CeCu2Sn2 was studied experimentally, and its Néel temperature equals 1.6 K.

As measured, Gd0.705Pr0.295 is found to have a Néel temperature of 55 K.

As measured, CuF2 (P21/c) is found to have a Néel temperature of 69 K.

As measured, Mn30Pd70 (decreased atomic order) is found to have a Néel temperature of 220 K.